Some typical values of the band gap are 1.2 eV for disilver oxide, 3.68 eV for samarium tantalate (SmTaO4), 2.0 eV for cesium monoxide (Cs2O) and 7.6 eV for strontium hexaluminate.